Values from experiment

Task: give the experimental result for K4Fe(CN)6(H2O)3 (relative to iron metal, for Fe, 298 K).
Answer: isomer shift -0.04 mm/s